Measured properties

| formula | thermal conductivity [W/(m K)], measured |
|---|---|
| Al23O27N5 (ceramic, AlON, 300 K) | 12.6 |
| Al2O3 (ruby, Cr-doped laser crystal) | 32 |
| Y3Al5O12 (ceramic, 120 K) | 30.3 |
| Pt (Fm-3m, fcc, 273 to 373 K) | 71.1 |